compound, source, density [g/cm³]
"BiI3 (hexagonal, 298 K)", measured, 5.8
CrSi2, measured, 4.9
Mg(IO3)2(H2O)4 (monoclinic), measured, 3.3
CaMgSiO4 (298 K), measured, 3
"C (P63/mmc, graphite, calculated from X-ray cell)", measured, 2.3
KAl3(SO4)2(OH)6 (alunite), measured, 2.7
"NaF (Fm-3m, villiaumite)", measured, 2.8
Pt, measured, 21
"CaNa2P2O7(H2O)4 (Pc, canaphite, calculated from X-ray cell)", measured, 2.3
TlSCN, measured, 5
CaTiSiO5 (titanite), measured, 3.5
Cd3N2 (Mn2O3 type), measured, 7.7